Some typical values of the forbidden gap are 1.6 eV for Cs2Au2Br6 and 5.7 eV for cesium lithium yttrium bromide.